Experimental results

When Ta (commercially pure, 298 K) is measured, the density is 16.6 g/cm³.

When CoSeO3(H2O)2 (P21/c, powder, cobaltomenite, P21/n setting) is measured, the density is 3.392 g/cm³.